Laboratory data

Experiments find that Mn1.62Fe1.38Al2Si3O12 (Ia-3d, garnet, along [001]) has a transverse speed of sound of 4.723 km/s.

Experiments find that ZnF2 (P42/mnm, rutile, Hill average of single-crystal constants, 298 K) has a transverse speed of sound of 2.818 km/s.

Experiments find that MgSiO3 (ilmenite, isotropic average from elastic moduli, 298 K) has a transverse speed of sound of 5.89 km/s.

Experiment gives Si (Fd-3m, diamond, along [100]) a transverse speed of sound of 5.84 km/s.

Experiment gives NaBrO3 (cubic, Hill average of single-crystal constants, adiabatic, 300 K) a transverse speed of sound of 2.236 km/s.

Experiments find that Mg2SiO4 (β, isotropic average from elastic moduli, 298 K) has a transverse speed of sound of 5.73 km/s.

Experiment gives Mg2SiO4 (forsterite, displacement along [010], along [001]) a transverse speed of sound of 4.569 km/s.

Experiments find that Ge (polarised along [001], along [110]) has a transverse speed of sound of 3.54 km/s.

Experiment gives Tl3AsSe3 (polarised along [100] or [010], along c, 293 K) a transverse speed of sound of 1.21 km/s.

Experiments find that Pu (P21/m, alpha, 298 K) has a transverse speed of sound of 1.49 km/s.

Experiment gives Zr (polycrystal, hcp, 97.6% purity, textured) a transverse speed of sound of 2.357 km/s.

Experiments find that CaO (isotropic average from elastic moduli, 300 K) has a transverse speed of sound of 4.905 km/s.

Experiment gives CaF2 (fluorite, along [100], 293 K) a transverse speed of sound of 3.3 km/s.

Experiment gives Ba2NaNb5O15 (along b) a transverse speed of sound of 3.7 km/s.

Experiment gives NH4Br (solid, polarised along [1-10], along [110], 293 K) a transverse speed of sound of 2.25 km/s.

Experiment gives Cr2O3 (R-3c, α-Al2O3 type (trigonal), Hill average, 293 K) a transverse speed of sound of 4.851 km/s.

Experiments find that SiO2 (amorphous) has a transverse speed of sound of 3.76 km/s.

Experiment gives LiCl (Fm-3m, polycrystal, NaCl structure, derived from elastic constants and density, VRH average) a transverse speed of sound of 3.058 km/s.

Experiments find that Mg1.86Fe0.14SiO4 (Pnma, olivine) has a transverse speed of sound of 4.89 km/s.

Experiments find that Al2O3 (polycrystal, Lucalox) has a transverse speed of sound of 6.373 km/s.

Experiment gives SiO2 (amorphous, fused quartz) a transverse speed of sound of 3.767 km/s.

Experiments find that Al (polarised along [1-10], along [110], 293 K) has a transverse speed of sound of 2.86 km/s.

Experiment gives MnTe (hexagonal, in 40 kOe magnetic field, 81 K) a transverse speed of sound of 1.83 km/s.

Experiments find that Mg0.75Fe0.36Al1.90O4 (Fd-3m, spinel, along [001]) has a transverse speed of sound of 6.124 km/s.